composition	unit cell (lab-measured)
Hg2.86AsF6 (tetragonal)	a = 7.54 Å
CsHgCl3 (perovskite, cubic or pseudocubic cell)	a = 5.45 Å
La2(SeO4)3(H2O)12	a = 10.67 Å, b = 20.39 Å, c = 10.74 Å
Rb0.82Mn(Fe(CN)6)0.94(H2O)1 (powder, high-temperature phase, cubic)	a = 10.57 Å
Mn0.26Cr0.49S (Fm-3m, rock-salt, cation-deficient solid solution)	a = 5.11 Å
Co5U (R-3m, powder, 9-layer derivative of CaCu5 type, 293 K)	a = 4.8 Å, c = 36.43 Å
Ca0.1Sr0.6Ba0.3Fe11.9La0.1O19 (P63/mmc, ceramic, magnetoplumbite)	a = 5.82 Å, c = 22.78 Å
MgCrO4(H2O)5	a = 6.42 Å, b = 10.79 Å, c = 6.16 Å
In2NiS4 (Fd-3m, spinel structure)	a = 10.49 Å
Cu2SrSiS4 (trigonal)	c = 15.14 Å
NbBe3 (R-3m, NbBe3 type)	c = 21.05 Å
LiK2BP2O8 (monoclinic)	a = 8.35 Å, b = 8.79 Å, c = 9.86 Å
TiB2 (P6/mmm, AlB2 type)	a = 3.03 Å, c = 3.21 Å
MnBr2 (P-3m1, CdI2 type)	a = 3.87 Å
TiBr3 (hexagonal axes of rhombohedral cell)	a = 6.46 Å, c = 18.69 Å
Al13Co4 (monoclinic tau^3-Al13Co4)	a = 64 Å, b = 8.1 Å, c = 52 Å
K2Ca4Si7O18(OH)F (tokkoite)	a = 10.44 Å, b = 12.51 Å, c = 7.11 Å
RbReO4	a = 5.82 Å, c = 13.19 Å
MoFe (P42/mnm, D8b (sigma))	a = 9.19 Å, c = 4.81 Å
Na0.46Bi0.46Ca0.08Ti0.92Hf0.08O3 (R3c, ceramic, rhombohedral perovskite R3c, nominal composition, coexisting with P4bm phase, 298 K)	a = 5.5 Å, c = 13.49 Å
Ba3Pr(PO4)3 (I-43d, powder, eulytite)	a = 10.5 Å
GeSe0.65Te0.35 (cubic, 734 K)	a = 5.82 Å
Fe (Im-3m, powder, α, in multiphase product, ammonia at 350 C)	a = 2.87 Å
Zn68.4Mg12.7Ho18.9 ((Zn,Mg)4RE type, hexagonal)	a = 14.26 Å, c = 14.01 Å
LiZnNbO4 (P4122, powder, spinel-type, tetragonal)	a = 6.08 Å, c = 8.4 Å
LiSbO3	a = 4.89 Å, b = 8.49 Å, c = 5.18 Å
Na2CaMg5Si8O22(OH)2 (richterite)	a = 9.89 Å, b = 17.96 Å, c = 5.26 Å
(NH4)3H(SO4)2 (II, 298 K)	a = 10.15 Å, b = 5.85 Å, c = 15.41 Å
Pd1.1Te (P63/mmc, NiAs type (B8_1))	a = 4.15 Å, c = 5.67 Å
Ge3Bi2Te6 (trigonal)	a = 4.28 Å
ThGeTe (powder, tetragonal)	a = 4.19 Å, c = 18.22 Å
Fe0.2Mo0.8As (MnP type)	a = 5.98 Å, b = 3.36 Å, c = 6.4 Å